{"formula": "LaMnO3", "source": "experimental", "static permittivity": 16}
{"formula": "Bi2Ti4O11 (ceramic, at microwave frequency)", "source": "experimental", "static permittivity": 47}
{"formula": "Bi0.7Pb0.3Fe0.7Ti0.3O3 (ceramic, at 1 kHz, 298 K)", "source": "experimental", "static permittivity": 330}
{"formula": "GaAs (from oscillator fit to reflectivity)", "source": "experimental", "static permittivity": 13}
{"formula": "CdSe (along c, 300 K)", "source": "experimental", "static permittivity": 10}
{"formula": "SiO2 (amorphous, film, oxygen-implanted surface oxide, annealed at 900 C)", "source": "experimental", "static permittivity": 3.82}
{"formula": "BaTi4O9 (ceramic, microwave, co-precipitation, sintered 1300 C)", "source": "experimental", "static permittivity": 38}
{"formula": "Bi0.5Na0.5TiO3 (ceramic)", "source": "experimental", "static permittivity": 324}
{"formula": "Pb(Mg0.33333Nb0.66667)0.67Ti0.33O3 (perovskite, 298 K)", "source": "experimental", "static permittivity": 5300}
{"formula": "(NH4)H2PO4 (unclamped, low frequency, along c)", "source": "experimental", "static permittivity": 15}
{"formula": "CaLa4Ti4O15 (P-3c1, ceramic, microwave frequency)", "source": "experimental", "static permittivity": 41}
{"formula": "Ca2LaNbO6 (ceramic, at microwave frequency)", "source": "experimental", "static permittivity": 23}
{"formula": "LiTaO3 (unclamped (constant stress), in the basal plane, 298 K)", "source": "experimental", "static permittivity": 51}
{"formula": "SrTiO3 (perovskite, 298 K)", "source": "experimental", "static permittivity": 277}
{"formula": "Ba0.917Ca0.083TiO3 (ceramic, poled, perpendicular to poling axis, constant stress, low signal, 298 K)", "source": "experimental", "static permittivity": 1300}
{"formula": "InSb (lattice contribution)", "source": "experimental", "static permittivity": 16.8}
{"formula": "FeO(OH) (powder, goethite, average value, mineral powder)", "source": "experimental", "static permittivity": 11.7}
{"formula": "Dy2O3 (cubic, bulk value)", "source": "experimental", "static permittivity": 13.1}
{"formula": "B (R-3m, β-rhombohedral, DC)", "source": "experimental", "static permittivity": 10.6}
{"formula": "BaTiO3 (ceramic, tetragonal perovskite, poled, clamped (constant strain), perpendicular to poling axis)", "source": "experimental", "static permittivity": 1115}
{"formula": "Ta2O5 (at 1 kHz, 298 K)", "source": "experimental", "static permittivity": 21.2}
{"formula": "InSb (F-43m, zincblende, clamped, 298 K)", "source": "experimental", "static permittivity": 17.7}
{"formula": "Al2O3 (ceramic, 99% alumina, at 25 GHz, 298 K)", "source": "experimental", "static permittivity": 8.9}
{"formula": "Ba3NiNb1.75Sb0.25O9 (ceramic, at 5 GHz)", "source": "experimental", "static permittivity": 27}